Reported measurements

compound, source, size of the valence band offset [meV]
"Si0.5Ge0.5 (film, strained, on unstrained Si (y = 0), error 60 meV, with Si, Si0.5Ge0.5's edge is higher)", measured, 360
"Si0.65Ge0.35 (film, SiGe compressively strained on unstrained Si, with Si)", measured, 270
"Al0.15In0.85P (film, heavy hole, strained superlattice, with InP)", measured, 49
"Si0.79Ge0.206C0.004 (film, strained layer on Si, with Si, Si0.79Ge0.206C0.004's edge is higher)", measured, 118
"Si0.5Ge0.5 (film, strained, on Si0.75Ge0.25 buffer, error 60 meV, with Si, Si0.5Ge0.5's edge is higher)", measured, 240
In0.53Ga0.47As (with InP), measured, 380
"HgTe (film, (100) face, strained ZnTe on HgTe substrate, with ZnTe)", measured, 401
Zn0.85Cd0.15Se (with Zn0.84Mn0.16Se), measured, 30
ZnSe (with ZnS0.19Se0.81), measured, 121
"GaAs0.97N0.03 (film, strained layer on GaAs, with GaAs)", measured, 11
Cd0.54Zn0.46Se (with MgSe), measured, 560
Zn0.76Cd0.24Se (with ZnSe), measured, 60